According to lab measurements, C (amorphous, film, sputtered carbon, 5% sp3) has an optical gap of 0.5 eV.